Measured properties

compound	Debye temperature (lab-measured) [K]
V2AsC (211 MAX phase, calorimetric)	444
Ho (limit T to 0 K, calorimetric)	190
Re (determined at low temperature)	416
K (best overall fit to heat capacity data, calorimetric)	91
InSb (from liquid-helium-range heat capacity, calorimetric)	200
In (limit at 0 K, calorimetric)	109
GaSb	269
Ne (solid, at T about half the Debye temperature, calorimetric)	60
Rb	56
Ba8Ni2.7Si43.3 (clathrate type-I, calorimetric)	460
O (solid)	91
Eu8Ga16Ge30 (type-I clathrate, from thermal conductivity)	270
Zr (calorimetric, 18 K)	249
W (fit where heat capacity is half the Dulong-Petit value, calorimetric)	310
Cu (measured at about half the Debye temperature)	343
In (low temperature limit)	108
Hg2Pt (tetragonal, from recoil-free fraction, two-phase HgPt + Hg2Pt sample)	167
KCl (calculated from elastic data, elastic)	246
FeSi (P213, B20, elastic)	680
Ni (from averaged sound velocities, elastic)	462
As	280
CdSe	181
Ar (solid, elastic)	90
Zr0.93Rh0.07 (bcc)	192